{"formula": "SiO2 (quartz, X-cut)", "source": "measured", "piezoelectric coefficient d11 [pC/N]": 2.3}
{"formula": "SiO2 (α-quartz, sign depends on axis convention)", "source": "measured", "piezoelectric coefficient d11 [pC/N]": -2.3}
{"formula": "La3Nb0.5Ga5.3Al0.2O14 (langasite type, 298 K)", "source": "measured", "piezoelectric coefficient d11 [pC/N]": 6.9}
{"formula": "La3Ga5SiO14 (P321, langasite type, 298 K)", "source": "measured", "piezoelectric coefficient d11 [pC/N]": 6.2}
{"formula": "SiO2 (α-quartz, right-handed, IEEE 1978 convention)", "source": "measured", "piezoelectric coefficient d11 [pC/N]": 2.3}
{"formula": "NaH3(SeO3)2 (x perpendicular to b' and c', y = b', 193 K)", "source": "measured", "piezoelectric coefficient d11 [pC/N]": 16}
{"formula": "SiO2 (quartz, magnitude only, 298 K)", "source": "measured", "piezoelectric coefficient d11 [pC/N]": 2.3}